## GdCu0.5Ni0.5 (FeB type)
Measured results
unit cell: a = 7.033 Å, b = 4.23 Å, c = 5.41 Å

## Ti2InN (hexagonal)
Measured results
unit cell: a = 3.07 Å, c = 13.97 Å

## Ba(UO2)2(PO4)2(H2O)12 (uranocircite I)
Measured results
unit cell: c = 22.59 Å

## C70 (fcc, high-temperature phase, above 67 C)
Measured results
unit cell: a = 15.01 Å